compound & method & unit cell \\
\hline
Ba3MgSi2O8 (merwinite type) & experiment & b = 9.751 Å \\
IrI3 (AlCl3 type, stacking disordered) & experiment & a = 6.74 Å, b = 11.75 Å, c = 6.8 Å \\